Mo3Al2C is metallic, so its band gap is 0 eV.

The band gap of Al2O3 (sapphire) is around 9.0 eV.